Reported measurements

When Ag (at 589 nm, largest of several measurements, 300 K) is measured, the reflectance is 95 %. Researchers measured Fe (at 600 nm) and found that its reflectance is 54.6 %. Researchers measured PbS (Fm-3m, at 540 nm, galena, approximate) and found that its reflectance is 44 %. Researchers measured Ag (at 11000 nm) and found that its reflectance is 99 %.